Experimental results

Task: give the experimental result for YbOBr (P4/nmm, PbFCl type).
Answer: unit cell c = 8.362 Å

Task: give the experimental result for Y0.25Eu0.75Ba2Cu3O7.
Answer: unit cell a = 3.85 Å, b = 3.87 Å, c = 11.75 Å

Q: What unit cell has been measured for MgLiBi (C1 type (fluorite-like))?
A: a = 6.75 Å.

Q: What unit cell has been measured for Ba7.98Ga15.80Cu0.018Sn30.10 (I-43m, 3.1e+19 carriers per cm³, type-VIII clathrate, n-type, 300 K)?
A: a = 11.602 Å.

Q: What unit cell has been measured for Mg1.86Fe0.14SiS4 (orthorhombic)?
A: a = 12.677 Å, b = 7.405 Å, c = 5.913 Å.

Q: What unit cell has been measured for Mo3Si (Pm-3n, A15)?
A: a = 4.892 Å.

Task: give the experimental result for Sr2FeO3F (K2NiF4 type).
Answer: unit cell a = 3.864 Å, c = 13.17 Å

Task: give the experimental result for NaAlAsO4F (durangite).
Answer: unit cell a = 6.54 Å, b = 8.48 Å, c = 7.01 Å

Q: What unit cell has been measured for Au6Hg5 (P63/mcm, synthetic)?
A: a = 6.994 Å, c = 10.148 Å.

Q: What unit cell has been measured for BaH6As4O14?
A: a = 8.496 Å, b = 11.249 Å, c = 5.858 Å.

Task: give the experimental result for HgI2 (β, HgBr2 type).
Answer: unit cell a = 4.702 Å, b = 7.432 Å, c = 13.872 Å

Q: What unit cell has been measured for Pr (Fm-3m, β, fcc, 293 K)?
A: a = 5.151 Å.